Reported measurements

compound	Poisson's ratio (measured)
U (approximate, depends on manufacture, 373 K)	0.2
ZnS (CVD)	0.29
B4C (ceramic, hot pressed, 0.8% voids)	0.188
Ni (soft temper, typical value, 293 K)	0.312
Nd	0.281
SiO2 (amorphous, fused silica, Corning 7940)	0.17
B4C (ceramic, hot-pressed, porosity below 0.5%, 21.7 mass% C)	0.17
Ca3Ga2Ge3O12 (Ia-3d, garnet, average from measured elastic constants)	0.31
KI (Fm-3m, polycrystal, NaCl structure, Voigt-Reuss-Hill average of single-crystal constants, 298 K)	0.29
SiC (polycrystal, ambient-pressure value)	0.161
BaFe12O19 (P63/mmc, magnetoplumbite, 293 K)	0.3
Be (polycrystal, hot-pressed block, 298 K)	0.085
Fe (α)	0.283
NiTi	0.33
InP (F-43m, zincblende, stress along <1-11>, transverse strain along <1-1-2>, from measured elastic constants, along [1-11], 300 K)	0.236
Mg2SiO4 (polycrystal, orthorhombic, 293 K)	0.239
Cu (Fm-3m, fcc)	0.342
KCl (polycrystal, cubic, 293 K)	0.27
SiC	0.27
Ti (polycrystal)	0.345
Co (polycrystal, fcc + hcp, cast, mixed 33% fcc and 67% hcp)	0.32
Yb2O3 (293 K)	0.284
Cr (Im-3m, polycrystal, bcc)	0.213
Cu (fully annealed bulk, 300 K)	0.339